Values from experiment

formula & method & band gap [eV] \\
\hline
InP (near room temperature) & experiment & 1.29 \\
AlN (P63mc, wurtzite, direct, 298 K) & experiment & 6.0 \\
Si (Fd-3m, diamond structure) & experiment & 1.0 \\
PbTe (300 K) & experiment & 0.3 \\